Values from experiment

| formula | melting point [°C], measured |
|---|---|
| Cd | 321.1 |
| Ni3Si (incongruent) | 1165 |